Values from experiment

As measured, V3Si (about 98% pure, 298 K) is found to have a heat capacity of 90.52 J/(mol K).
As measured, SiO2 (amorphous, 298 K) is found to have a heat capacity of 44.37 J/(mol K).
As measured, BaMoO4 (298 K) is found to have a heat capacity of 114.7 J/(mol K).
Zn (hcp, 298 K) was studied experimentally, and its heat capacity equals 25.5 J/(mol K).
Co (hexagonal, 293 K) was studied experimentally, and its heat capacity equals 24.8 J/(mol K).
As measured, Ce (mean over 0-100 C, 273 to 373 K) is found to have a heat capacity of 26.3 J/(mol K).
As measured, NaAlO2 (298 K) is found to have a heat capacity of 73.5 J/(mol K).
As measured, HfB2 is found to have a heat capacity of 50.1 J/(mol K).
As measured, Cu (Fm-3m, fcc, mean over 0-100 C, 273 to 373 K) is found to have a heat capacity of 24.8 J/(mol K).
Au (approximate, 293 K) was studied experimentally, and its heat capacity equals 25.6 J/(mol K).
As measured, InP (298 K) is found to have a heat capacity of 46.95 J/(mol K).
As measured, MgSO4(H2O)7 is found to have a heat capacity of 370 J/(mol K).
MgAl2O4 (300 K) was studied experimentally, and its heat capacity equals 116.1 J/(mol K).
Ta2O5 (crystalline material, 300 K) was studied experimentally, and its heat capacity equals 135 J/(mol K).
W (approximate value, 294 K) was studied experimentally, and its heat capacity equals 24.6 J/(mol K).
As measured, Y2O3 (298 K) is found to have a heat capacity of 102 J/(mol K).
As measured, KCl (Fm-3m, B1, 298 K) is found to have a heat capacity of 51.49 J/(mol K).
As measured, RbCl is found to have a heat capacity of 52 J/(mol K).
As measured, Cu6Sn5 (P63/mmc, NiAs type) is found to have a heat capacity of 278 J/(mol K).
Mn (complex cubic, 298 K) was studied experimentally, and its heat capacity equals 26.4 J/(mol K).
BeO (ceramic, 99.5% BeO, 298 K) was studied experimentally, and its heat capacity equals 26.2 J/(mol K).
As measured, NaI (cubic) is found to have a heat capacity of 52.5 J/(mol K).
Zn (273 to 373 K) was studied experimentally, and its heat capacity equals 24.8 J/(mol K).
As2S3 was studied experimentally, and its heat capacity equals 116.2 J/(mol K).
As measured, Ta (Im-3m, bcc, 298 K) is found to have a heat capacity of 25.46 J/(mol K).
S (mean over temperature range, 288 to 370 K) was studied experimentally, and its heat capacity equals 23.67 J/(mol K).
Rh (mean over the range, 283 to 373 K) was studied experimentally, and its heat capacity equals 25.4 J/(mol K).
As measured, Ge (300.01 K) is found to have a heat capacity of 23.48 J/(mol K).
Sn (body-centered tetragonal, 298 K) was studied experimentally, and its heat capacity equals 26.8 J/(mol K).
Na2Mo2O7 (298 K) was studied experimentally, and its heat capacity equals 217.15 J/(mol K).
CoF3 (298 K) was studied experimentally, and its heat capacity equals 92 J/(mol K).
LiH (298 K) was studied experimentally, and its heat capacity equals 27.96 J/(mol K).